formula, source, unit cell
"MgBr2 (P-3m1, CdI2 type)", measured, "a = 3.81 Å, c = 6.26 Å"
Ce (hexagonal close-packed), measured, a = 3.65 Å
"GeTe (Fm-3m, NaCl type, stoichiometric, high-temperature cubic modification, 873 K)", measured, a = 6.02 Å
"TbTc2 (P63/mmc, MgZn2 type (C14))", measured, "a = 5.375 Å, c = 8.843 Å"
"NiMgSnO4 (Fd-3m, spinel)", measured, a = 8.56 Å
"Fe4Mn77Si19 (K-phase, subcell; true supercell c is doubled)", measured, c = 8.734 Å
"SmFeAsO (P4/nmm, polycrystal, LaOFeAs structure)", measured, "a = 3.933 Å, c = 8.495 Å"
"UIrAl (P-62m, Fe2P type, along a)", measured, a = 6.968 Å
TeI4 (orthorhombic), measured, "a = 13.635 Å, b = 16.798 Å, c = 14.625 Å"
CdHo4S7 (monoclinic), measured, "a = 12.75 Å, b = 3.81 Å, c = 11.45 Å"
Tl2Sb6As4S16 (pierrotite), measured, "a = 38.746 Å, b = 8.816 Å, c = 7.989 Å"
"RbIO4 (I41/a, H0_4 type)", measured, "a = 5.88 Å, c = 12.97 Å"
U2Na(PO4)3, measured, "a = 17.23 Å, b = 6.7 Å, c = 8.03 Å"
"Al2O3 (R-3c, α, corundum (ruby), ruby, about 0.05% Cr2O3)", measured, "a = 4.759 Å, c = 12.989 Å"
Li2O(Al2O3)11 (β-alumina), measured, "a = 5.596 Å, c = 22.57 Å"
"Cs2CoF6 (Fm-3m, K2PtCl6 type)", measured, a = 8.91 Å